Reported measurements

formula	saturation magnetostriction (measured) [10⁻⁶]
Fe (Im-3m, bcc, along [111])	-20
CoFe2O4 (polycrystal, non-oriented polycrystal, 298 K)	-110
Y3Fe4.3Sc0.7O12 (along [100], 300 K)	-0.45
Ni (along [100], 298 K)	-50
Mn0.6Zn0.3Fe2.1O4 (along [100], 298 K)	-14
MgFe2O4 (along [100], 298 K)	-10.5
Ti0.18Fe2.82O4 (along [100], 293 K)	46
CoFe (Pm-3m, CsCl type (B2), atomically ordered)	92
Ni (Fm-3m, polycrystal, fcc, 298 K)	-34
Tm3Fe5O12 (along [100], 298 K)	1
Fe (along [111])	-23
Ni (along [100])	-58.3